As measured, Cs2NpBr6 (298.15 K) is found to have a formation enthalpy of -1680 kJ/mol.

ZrN (Fm-3m, NaCl type, 298 K) was studied experimentally, and its formation enthalpy equals -344 kJ/mol.

MgSiO3 (enstatite, 298 K) was studied experimentally, and its formation enthalpy equals -1550 kJ/mol.

PbSeO4 (orthorhombic) was studied experimentally, and its formation enthalpy equals -617 kJ/mol.

As measured, Al2O3 (α, 298 K) is found to have a formation enthalpy of -1680 kJ/mol.

CaMoO4 (298 K) was studied experimentally, and its formation enthalpy equals -1550 kJ/mol.

As measured, AlCl3(NH3)6 is found to have a formation enthalpy of -1490 kJ/mol.

As measured, V5Si3 (tetragonal) is found to have a formation enthalpy of -463 kJ/mol.

As measured, LaNi4Cu (P6/mmm, CaCu5 type, 298 K) is found to have a formation enthalpy of -143 kJ/mol.

As measured, CoCO3 (hexagonal, 298 K) is found to have a formation enthalpy of -702 kJ/mol.

As measured, AgONC (fulminate) is found to have a formation enthalpy of 180 kJ/mol.

As measured, Pb(OH)2 (hexagonal) is found to have a formation enthalpy of -545 kJ/mol.

MgF2 (rutile, 298 K) was studied experimentally, and its formation enthalpy equals -1120 kJ/mol.

As2O3 (monoclinic (claudetite), 298 K) was studied experimentally, and its formation enthalpy equals -655 kJ/mol.

As measured, NbN (298 K) is found to have a formation enthalpy of -247 kJ/mol.

As measured, ScS (Fm-3m, NaCl type, 298 K) is found to have a formation enthalpy of -413 kJ/mol.

CdI2 (α, 298 K) was studied experimentally, and its formation enthalpy equals -203 kJ/mol.

As measured, Ta5Si3 is found to have a formation enthalpy of -335 kJ/mol.

As measured, MoCl4 (monoclinic, 298 K) is found to have a formation enthalpy of -504 kJ/mol.

As measured, MnI2 (trigonal, 298 K) is found to have a formation enthalpy of -263 kJ/mol.

CaMgSi2O6 (clinodiopside, 298 K) was studied experimentally, and its formation enthalpy equals -3200 kJ/mol.

K3PO4 (298 K) was studied experimentally, and its formation enthalpy equals -1950 kJ/mol.

As measured, La2O3 is found to have a formation enthalpy of -1800 kJ/mol.

As measured, KClO4 (298.15 K) is found to have a formation enthalpy of -433 kJ/mol.